Laboratory data

formula	unit cell (experimental)
Bi2Fe4O9	a = 7.95 Å, b = 8.43 Å, c = 6 Å